Laboratory data

Experiment gives Au (older Pb reference scale, 1200 K) a Seebeck coefficient of 3.86 μV/K.

Experiment gives NaCo2O4 (p-type, approximate, 300 K) a Seebeck coefficient of 100 μV/K.

Experiment gives Bi2Te3 (polycrystal, 1.7e+19 carriers per cm³, p-type, 47.6 wt% Te, 293 K) a Seebeck coefficient of 167 μV/K.

Experiments find that PbTe (p-type, hole density similar to 4e19 per cm3, approximate, 300 K) has a Seebeck coefficient of 70 μV/K.

Experiments find that CeOs4P12 (Im-3, 5e+19 carriers per cm³, filled skutterudite, LaFe4P12 type, p-type, as-grown, 298 K) has a Seebeck coefficient of 147 μV/K.

Experiment gives Ta2N a Seebeck coefficient of -2.17 μV/K.

Experiments find that Mg (273 K) has a Seebeck coefficient of -1.47 μV/K.

Experiments find that Sc (older Pb reference scale, 80 K) has a Seebeck coefficient of -12.7 μV/K.